Experimental results

[measured] MnS2O6(H2O)6 (298 K): formation enthalpy = -751 kcal/mol
[measured] Y(OH)3 (298 K): formation enthalpy = -338 kcal/mol
[measured] Mg(NO3)2(H2O)6 (298 K): formation enthalpy = -622 kcal/mol
[measured] Cu2OCl2 (298 K): formation enthalpy = -90 kcal/mol
[measured] V5Al8 (298 K): formation enthalpy = -70 kcal/mol
[measured] LaI3 (298 K): formation enthalpy = -160 kcal/mol
[measured] TaCl4: formation enthalpy = -173 kcal/mol
[measured] AgCN (298 K): formation enthalpy = 35 kcal/mol
[measured] Ag2O (cubic, 298 K): formation enthalpy = -7.2 kcal/mol
[measured] N2H5Br (solid, 298 K): formation enthalpy = -37 kcal/mol
[measured] OsO4 (yellow, 298 K): formation enthalpy = -94 kcal/mol
[measured] Ca(ClO4)2(N2H4)2: formation enthalpy = -178 kcal/mol
[measured] Mn(IO3)2 (298 K): formation enthalpy = -160 kcal/mol
[measured] Al2O3: formation enthalpy = -400 kcal/mol
[measured] PrOCl (298 K): formation enthalpy = -242 kcal/mol
[measured] LiH (298 K): formation enthalpy = -21 kcal/mol